compound, source, bond length [Å]
"TiO2 (P42/mnm, rutile, shortest, four of six bonds, for Ti-O)", measured, 1.9
"Al2SiO5 (Pnma, sillimanite, tetrahedral Al site, for Al-O)", measured, 1.8
"NiF2 (rutile type, four of the six M-X bonds, for Ni-F)", measured, 2
"Cs7Co4F15 (M-F within face-sharing octahedra, for Co-F)", measured, 2.1
"LaOCuS (P4/nmm, for Cu-S)", measured, 2.4
"PbO (alpha (red, tetragonal), for Pb-O)", measured, 2.3
"FeS (distorted NiAs-type superstructure, shortest Fe-Fe distance, below 140 C transition, for Fe-Fe, along c)", measured, 2.9
"Sr(N3)2 (orthorhombic, for Sr-N)", measured, 2.6
"Rb2O (Fm-3m, fluorite type, for Rb-O)", measured, 2.9
"K2CS3(H2O) (P21/c, C-S(1), for C-S)", measured, 1.7
"Sn (Fd-3m, α (grey), for Sn-Sn)", measured, 2.8
"InP (F-43m, zincblende, from lattice constant, for In-P, 298 K)", measured, 2.5